## AgCl (at 589 nm, cerargyrite)
Measured results
refractive index: 2.07

## ZnS (Ag-activated scintillator)
Measured results
refractive index: 2.36

## SiO2
Measured results
refractive index: 1.55

## KAlSi3O8 (at 589 nm, orthoclase, average for natural mineral, middle principal value)
Measured results
refractive index: 1.523